Reported measurements

- TiC0.82 (298 K): unit cell (lab-measured) a = 4.331 Å
- Pr3Ru4Ge13 (Pm-3n, Pr3Rh4Sn13 type): unit cell (lab-measured) a = 9.069 Å
- LiIn(WO4)2: unit cell (lab-measured) a = 9.65 Å, b = 11.45 Å, c = 4.95 Å
- ScMnO3 (P63cm, hexagonal, LuMnO3 type): unit cell (lab-measured) a = 5.83 Å